Reported measurements

MgO (powder, approximate, surface enthalpy from heat of solution) by measurement -> mean surface energy 1 J/m²
Cu (fcc, best value, extrapolated to 0 K, 0 K) by measurement -> mean surface energy 1.8 J/m²
Cu0.2Au0.8 (1123 K) by measurement -> mean surface energy 1.1 J/m²
W by measurement -> mean surface energy 2.8 J/m²
Fe (at elevated temperature) by measurement -> mean surface energy 2 J/m²
TiO2 (powder) by measurement -> mean surface energy 0.65 J/m²
Si3N4 (powder, clean powder, free of oxygen contamination) by measurement -> mean surface energy 1.8 J/m²
Cu (1273 K) by measurement -> mean surface energy 1.5 J/m²
Ag (linearly extrapolated to 0 K from measurements near melting point) by measurement -> mean surface energy 1.4 J/m²
Ag (crystal-vapor) by measurement -> mean surface energy 1.1 J/m²
Mo0.798Re0.202 (approximate value, 2573 K) by measurement -> mean surface energy 1.9 J/m²
ZrO2 (monoclinic, surface enthalpy, hydrated surface, averaged over facets) by measurement -> mean surface energy 2.9 J/m²